{"formula": "W (Im-3m, (110) face, bcc, along [1-10])", "source": "measured", "Knoop hardness [kgf/mm²]": 337}
{"formula": "SiC (P63mc, (1120) face, 6H, 100 g load, indenter perpendicular to c-axis)", "source": "measured", "Knoop hardness [kgf/mm²]": 2720}
{"formula": "TaB2 (120 g load)", "source": "measured", "Knoop hardness [kgf/mm²]": 2000}
{"formula": "PuO2 (cubic)", "source": "measured", "Knoop hardness [kgf/mm²]": 450}
{"formula": "SiC (500 g load)", "source": "measured", "Knoop hardness [kgf/mm²]": 2600}
{"formula": "SrF2", "source": "measured", "Knoop hardness [kgf/mm²]": 150}
{"formula": "Al2O3 (ceramic, sintered)", "source": "measured", "Knoop hardness [kgf/mm²]": 2100}
{"formula": "CdTe (cubic)", "source": "measured", "Knoop hardness [kgf/mm²]": 45}
{"formula": "Ge ((112) face, 25 g load)", "source": "measured", "Knoop hardness [kgf/mm²]": 845}
{"formula": "CaSO4(H2O)2 (gypsum, 25 g load)", "source": "measured", "Knoop hardness [kgf/mm²]": 32}
{"formula": "WC (100 g load, primary unbonded carbide, random crystal orientation, 298 K)", "source": "measured", "Knoop hardness [kgf/mm²]": 1880}
{"formula": "BN (cubic, HK-0.1, load 0.1 kgf)", "source": "measured", "Knoop hardness [kgf/mm²]": 4700}
{"formula": "Mo2C (cph (L'_3), 100 g load)", "source": "measured", "Knoop hardness [kgf/mm²]": 1540}
{"formula": "KCl (Fm-3m, (100) face, NaCl structure, along [100])", "source": "measured", "Knoop hardness [kgf/mm²]": 9.6}
{"formula": "TiO2 (P42/mnm, rutile)", "source": "measured", "Knoop hardness [kgf/mm²]": 879}
{"formula": "Ni (Fm-3m, (110) face, fcc, along [1-11])", "source": "measured", "Knoop hardness [kgf/mm²]": 84}
{"formula": "Pb2P2Se6 (P21/c, monoclinic)", "source": "measured", "Knoop hardness [kgf/mm²]": 106}
{"formula": "Be2C (cubic)", "source": "measured", "Knoop hardness [kgf/mm²]": 2700}
{"formula": "Al2O3 (corundum, typical value)", "source": "measured", "Knoop hardness [kgf/mm²]": 2020}
{"formula": "Ca5(PO4)3F (apatite)", "source": "measured", "Knoop hardness [kgf/mm²]": 483}
{"formula": "Ag", "source": "measured", "Knoop hardness [kgf/mm²]": 32}
{"formula": "ZrO2 (P21/c, monoclinic)", "source": "measured", "Knoop hardness [kgf/mm²]": 1100}
{"formula": "SiO2 (amorphous, fused silica, 100 g load)", "source": "measured", "Knoop hardness [kgf/mm²]": 500}
{"formula": "ZnTe (300 K)", "source": "measured", "Knoop hardness [kgf/mm²]": 130}
{"formula": "BN (high-pressure phase)", "source": "measured", "Knoop hardness [kgf/mm²]": 4700}
{"formula": "SiO2 (crystalline, 500 g load)", "source": "measured", "Knoop hardness [kgf/mm²]": 741}
{"formula": "B4C (ceramic, HK0.1 load)", "source": "measured", "Knoop hardness [kgf/mm²]": 2800}
{"formula": "Cr2O3 (approximate value)", "source": "measured", "Knoop hardness [kgf/mm²]": 2000}
{"formula": "Ti (hcp, 99.4% purity)", "source": "measured", "Knoop hardness [kgf/mm²]": 240}
{"formula": "LiYF4 (scheelite)", "source": "measured", "Knoop hardness [kgf/mm²]": 300}
{"formula": "Al2O3 (R-3c, ceramic, α, 1000 g load, 99.9% alumina)", "source": "measured", "Knoop hardness [kgf/mm²]": 1550}
{"formula": "ScC (cubic)", "source": "measured", "Knoop hardness [kgf/mm²]": 2700}